PbMoO4 | measured | melting point 1338 K
CaSiO3 (pseudowollastonite, congruent, 1968 temperature scale) | measured | melting point 1821 K
LiNO3(H2O)3 (congruent) | measured | melting point 303 K
Hg2Cl2 | measured | melting point 816 K
MnSiO3 (triclinic) | measured | melting point 1596 K
SrO (cubic) | measured | melting point 2923 K
NaCNS | measured | melting point 584 K
UO2 (Fm-3m, CaF2 type) | measured | melting point 3133 K
RbAg4I5 (P4332, α, cubic) | measured | melting point 501 K
As2O3 (monoclinic, triple point, 67 mm Hg) | measured | melting point 586 K
KHF2 (β) | measured | melting point 511.95 K
Os (P63/mmc, hcp) | measured | melting point 3306 K
Pu | measured | melting point 913.2 K
In (tetragonal) | measured | melting point 430 K
InP (under 27.5 atm phosphorus dissociation pressure) | measured | melting point 1335 K
Te | measured | melting point 718 K
CsBi4Te6 (C2/m, monoclinic) | measured | melting point 818 K
Ne (solid, triple point) | measured | melting point 24.5 K
ZrC | measured | melting point 3690 K
W2C (hcp) | measured | melting point 3130 K
Li2SO4 (fcc) | measured | melting point 1133 K
Ag3Sn | measured | melting point 753 K
TaBe12 (tetragonal) | measured | melting point 2122 K
SnI4 (cubic) | measured | melting point 416.15 K